Values from experiment

By experiment, one obtains for Si3N4 (amorphous, film, PECVD) a Young's modulus of 137 GPa.